compound, source, thermal conductivity [W/(m K)]
Au (fcc), lab-measured, 315.5
Cu (298 K), lab-measured, 402.11
"Ni (pure, 273 K)", lab-measured, 93
"Ga2Te3 (α, 300 K)", lab-measured, 0.47
Fe (293 K), lab-measured, 73.3
Pb (293 K), lab-measured, 37
"Cu0.9Ni0.1 (polycrystal, 293 K)", lab-measured, 58.4
"Ag (99.9% pure, 273.15 K)", lab-measured, 410.54
"Hg (solid, along c, 227.7 K)", lab-measured, 33
"B4C (ceramic, 773 K)", lab-measured, 15
"SrCl2 (ceramic, hot pressed with 3 vol% TiO2, corrected for TiO2 and radiation, 299.01 K)", lab-measured, 2.2074
PuC (500 K), lab-measured, 9.7
"C (monolayer, graphene, single layer supported on copper, CVD, in the basal plane)", lab-measured, 370
"Ni (fcc, 373 K)", lab-measured, 82.8
"PbTe (n-type, doped with 0.25% Bi, 573 K)", lab-measured, 1.78
"W2C (ceramic, pressed and sintered, 293 K)", lab-measured, 36